composition & method & unit cell \\
\hline
EuBaSrCu3O6.9 (tetragonal, oxygen content approximate) & experiment & a = 3.845 Å \\
NaFe3Al6Si6B3O30F (R3m, buergerite) & experiment & a = 15.873 Å, c = 7.187 Å \\
Mn2B (tetragonal) & experiment & a = 5.149 Å, c = 4.209 Å \\
CaAl2O4 (monoclinic) & experiment & b = 8.055 Å, c = 15.25 Å \\
Ag2Te (II, cubic, 523 K) & experiment & a = 6.585 Å \\
Pb2MnTeO6 (monoclinic, low-temperature phase, 14 K) & experiment & a = 9.895 Å, b = 5.685 Å, c = 9.921 Å \\
Y2(SO4)3(H2O)8 (monoclinic) & experiment & a = 13.471 Å, b = 6.7 Å, c = 18.2 Å \\
V5Sb4 (I4/m, Ti5Te4 type) & experiment & a = 9.81 Å, c = 3.5 Å \\
Sc3As2 (anti-Sb2S3 type) & experiment & b = 3.806 Å \\
FeS (P63/mmc, NiAs type) & experiment & a = 3.45 Å, c = 5.89 Å \\
Hf3S4 (Fd-3m, NaCl type superstructure) & experiment & a = 10.18 Å \\
Zn2(AsO4)(OH) (adamite) & experiment & a = 8.306 Å, b = 8.524 Å, c = 6.043 Å \\
CaSO4 (anhydrite) & experiment & a = 6.996 Å, b = 6.245 Å, c = 7.006 Å \\
Al2La (Fd-3m, C15 (Cu2Mg type)) & experiment & a = 8.18 Å \\
Na3MnF6 (powder, monoclinic, cryolite type) & experiment & c = 8.1 Å \\
PbTe (powder, smoothed fit to measured a(T), 200 K) & experiment & a = 6.449 Å \\